Experimental results

| composition | melting point [°C], measured |
|---|---|
| Ni(NO3)2(H2O)6 | 57 |
| Pb3Sc2WO9 (perovskite, incongruent) | 970 |
| BaZnSnS4 (orthorhombic, congruent) | 836 |
| Ca7V4O17 | 1100 |